formula	piezoelectric coefficient d11 (experimental) [pC/N]
AlPO4 (berlinite)	3.52
La3Ta0.5Ga5.3Al0.2O14 (langasite type, 298 K)	6.6